Laboratory data

formula, source, density [g/cm³]
"Pu (Fm-3m, δ, fcc, phase stable at 315-457 C)", experimental, 16
"EuY2S4 (I-43d, Th3P4 type)", experimental, 5
"NbCoSb (F-43m, polycrystal, half-Heusler, from lattice constant, hot pressed at 1100 C)", experimental, 8.9
"BaSO4 (barite, 298 K)", experimental, 4.5
Al2S3, experimental, 2.3
Eu2(SO4)3(H2O)8 (monoclinic), experimental, 3
"CaCl2(H2O)6 (nucleated, stabilized commercial product)", experimental, 1.7
"K0.5Rb0.5Cl (Fm-3m, rock salt, X-ray density, 300 K)", experimental, 2.4
"Cu2BaGeS4 (trigonal, calculated from X-ray cell)", experimental, 4.4
CaCl2(H2O)6 (given as specific gravity), experimental, 1.7
"CdSm2S4 (I-43d, Th3P4 type)", experimental, 5.6
Pb3O4 (powder), experimental, 9.1
"SrCO3 (strontianite, listed as specific gravity)", experimental, 3.7
ZrO2 (α), experimental, 5.7
Li(N2H5)SO4 (Pna21), experimental, 2
"Mn5(SiO4)2(OH)2 (P21/c, alleghanyite, natural, X-ray density)", experimental, 4
"CeN (cubic, theoretical)", experimental, 8.1
"YAsO4 (I41/amd, chernovite, calculated from X-ray cell)", experimental, 4.9
TlPbBiTe3 (cubic), experimental, 8
"Li2TiO3 (ceramic, β, biphasic sample, nominal 90 mol% Li2TiO3 in Li4SiO4)", experimental, 3.4
"Al (polycrystal, worked)", experimental, 2.7
"Fe2(SO4)2(OH)2(H2O)7 (hohmannite, triclinic, specific gravity of mineral)", experimental, 2.2
"Ag2Hg3 (Im-3m, moschellandsbergite (γ))", experimental, 14
LiAlSi2O6(H2O) (bikitaite), experimental, 2.3